Hg4K is a metal (Eg = 0 eV). KHgC4 is a metallic conductor, and has no band gap.